## MgO (standard enthalpy of atomisation at 298 K, 298 K)
Experimental results
cohesive energy: 998.57 kJ/mol

## Li (standard enthalpy of atomisation)
Experimental results
cohesive energy: 159.3 kJ/mol